composition & method & formation enthalpy [kJ/mol] \\
\hline
Bi2O3 (α, 298 K) & experiment & -571 \\
MgCl2(H2O)2 (298 K) & experiment & -1280 \\
Fe1.04Se (β, 298 K) & experiment & -70 \\
SrUO3.703 (α, 298.15 K) & experiment & -1940 \\
TiO (nonstoichiometric compound, 298 K) & experiment & -518 \\
(NH4)2Cr2O7 (monoclinic, 298 K) & experiment & -1810 \\
DyBr3 (298 K) & experiment & -834 \\
Ba(ClO3)2(H2O) (298 K) & experiment & -1070 \\
U3O8 (298 K) & experiment & -3580 \\
BaH2 (slightly distorted hcp, 298 K) & experiment & -172 \\
Y6WO12 & experiment & -6690 \\
BeO (298 K) & experiment & -610 \\
Cu5FeS4 (bornite, 298.15 K) & experiment & -372 \\
AgP2 (298 K) & experiment & -42 \\
AlCo & experiment & -113 \\
HfO0.199 (298 K) & experiment & -115 \\